Pd (Fm-3m, fcc, for D) by measurement -> activation energy of diffusion 206 meV